formula	monoclinic angle β (measured) [°]
Mn7Si3O12(OH)2 (leucophoenicite)	103.9
Mn5(PO3OH)2(PO4)2(H2O)4 (hureaulite)	96.67
P4S5 (β)	115.65
ThWB4	104.1
Pd5B2 (monoclinic)	97
Na3TaF8	120.9
K2Mg(SO4)2(H2O)4 (leonite, C2/m setting)	95.31
NiRb2(PO3)4 (P21/n setting)	102.12
NbS3 (triclinic, triclinic cell, alpha = gamma = 90 deg)	97.17
FePO4(H2O)2 (monoclinic P21/n)	90.16
RbDy(SO4)2(H2O)4 (powder)	95.83
SrThO3 (monoclinic distorted perovskite)	117.38
CaFe(SiO3)2 (hedenbergite, diopside type)	104.23
Ba3La2(CO3)5F2	94.96
Cu7.33Pb1.33Bi11.33S22 (padĕraite)	105.53
Bi2Mo2O9 (β, monoclinic cell)	90.15